Q: What unit cell has been measured for CoInCrS4 (Fd-3m, spinel)?
A: a = 10.05 Å.

Task: give the experimental result for UGaFe (P-62m, Fe2P type).
Answer: unit cell c = 3.9 Å

Q: What unit cell has been measured for GeS2 (GeS2(h), monoclinic)?
A: c = 11.44 Å.

Task: give the experimental result for TlBr (Pm-3m, CsCl type).
Answer: unit cell a = 3.98 Å

Q: What unit cell has been measured for MoC (Fm-3m, α, B1 type, phase in sintered diamond-Mo composite)?
A: a = 4.27 Å.

Task: give the experimental result for Sb2Te3 (R-3m, powder, 300 K).
Answer: unit cell a = 4.27 Å, c = 30.48 Å

Q: What unit cell has been measured for AgSbS2 (monoclinic)?
A: a = 13.2 Å, b = 4.4 Å, c = 12.85 Å.

Q: What unit cell has been measured for Ag2Se (β, orthorhombic)?
A: a = 4.34 Å, b = 7.11 Å, c = 7.79 Å.